{"formula": "Ca5(PO4)3(OH) (hydroxyapatite, X-ray density from unit cell)", "source": "experimental", "density [g/cm³]": 3.16}
{"formula": "CaSe (cubic, 298 K)", "source": "experimental", "density [g/cm³]": 3.8}
{"formula": "UO2(NO3)2(H2O)6 (rhombic)", "source": "experimental", "density [g/cm³]": 2.807}
{"formula": "CaCO3 (calcite)", "source": "experimental", "density [g/cm³]": 2.715}
{"formula": "Y2.8Ca0.2Fe4.8Zr0.2O12 (ceramic, garnet, low-porosity sintered material)", "source": "experimental", "density [g/cm³]": 5.094}
{"formula": "NbB2 (hexagonal, 298 K)", "source": "experimental", "density [g/cm³]": 6.8}
{"formula": "Be (isotropic)", "source": "experimental", "density [g/cm³]": 1.87}
{"formula": "MgBr2 (P-3m1, CdI2 type)", "source": "experimental", "density [g/cm³]": 3.72}
{"formula": "Na2Y2TeB2O10 (P21/c, calculated from X-ray cell)", "source": "experimental", "density [g/cm³]": 4.339}
{"formula": "Ca3(PO4)2 (R-3m, γ (tuite structure), synthetic, directly measured density)", "source": "experimental", "density [g/cm³]": 3.462}
{"formula": "Mg(UO2)2(PO4)2(H2O)10 (I4/mmm, saléeite)", "source": "experimental", "density [g/cm³]": 3.27}
{"formula": "K2PtCl6 (Fm-3m)", "source": "experimental", "density [g/cm³]": 3.474}